{"formula": "NaTaO3 (powder, 2.47 mol% Cr-doped, hydrothermal)", "source": "measured", "optical gap [eV]": 3.95}
{"formula": "C (amorphous, film, laser-ablated diamond-like carbon, 0.02 H per C, from (alpha E)^0.5 plot, Tauc plot)", "source": "measured", "optical gap [eV]": 1.0}